{"formula": "Ca2Al2V(SiO4)(Si2O7)O(OH) (P21/m, at 589 nm, mukhinite, greatest principal value)", "source": "lab-measured", "refractive index": 1.755}
{"formula": "ZnS (at 10000 nm, Irtran-2)", "source": "lab-measured", "refractive index": 2.2}
{"formula": "GaAs (near the band gap wavelength)", "source": "lab-measured", "refractive index": 3.65}
{"formula": "GaSe (at 514 nm, coarsely rounded value)", "source": "lab-measured", "refractive index": 3}
{"formula": "KI (at 248 nm, 298 K)", "source": "lab-measured", "refractive index": 2.0548}
{"formula": "KUO2VO4 (at 589 nm, middle principal value)", "source": "lab-measured", "refractive index": 1.98}
{"formula": "CaV6O16(H2O)9 (at 671 nm, hewettite, middle principal value)", "source": "lab-measured", "refractive index": 2.18}
{"formula": "Si3N4 (amorphous, film, at 632.8 nm, laser CVD film, hydrogenated, 5 at.% O, 4 at.% C)", "source": "lab-measured", "refractive index": 1.85}
{"formula": "InAs (optical region)", "source": "lab-measured", "refractive index": 3.5}
{"formula": "C (at 656.3 nm, diamond)", "source": "lab-measured", "refractive index": 2.4103}
{"formula": "SiC (P63mc, at 420 nm, α, wurtzite, close to the bandgap wavelength)", "source": "lab-measured", "refractive index": 2.7}
{"formula": "KGd(SO4)2(H2O) (P21/c, at 591 nm, middle principal value, 298 K)", "source": "lab-measured", "refractive index": 1.576}
{"formula": "SrF2 (film, at 550 nm, evaporated film)", "source": "lab-measured", "refractive index": 1.44}
{"formula": "Na2Fe(SO4)2(OH)(H2O)3 (at 589 nm, sideronatrite, greatest principal value)", "source": "lab-measured", "refractive index": 1.586}
{"formula": "CaF2 (at 1000 nm, fluorite)", "source": "lab-measured", "refractive index": 1.43}
{"formula": "KCl (at 3800 nm)", "source": "lab-measured", "refractive index": 1.472}
{"formula": "InAs (film, near-IR)", "source": "lab-measured", "refractive index": 3.7}
{"formula": "NaAlGe3O8 (at 589 nm, greatest principal value)", "source": "lab-measured", "refractive index": 1.619}
{"formula": "LiTaO3 (R3c, at 450 nm, in the basal plane, 298 K)", "source": "lab-measured", "refractive index": 2.242}
{"formula": "Al2Si4O10(OH)2 (at 589 nm, pyrophyllite, single listed value)", "source": "lab-measured", "refractive index": 1.59}
{"formula": "SiO2 (amorphous, at 3706.7 nm, 293 K)", "source": "lab-measured", "refractive index": 1.3994}
{"formula": "AlP (at indirect band gap photon energy)", "source": "lab-measured", "refractive index": 2.97}
{"formula": "K2Mg(SO4)2(H2O)6 (at 589 nm, schoenite (picromerite), least principal value)", "source": "lab-measured", "refractive index": 1.4607}
{"formula": "TlBr0.457I0.543 (at 690.7 nm, 318 K)", "source": "lab-measured", "refractive index": 2.5298}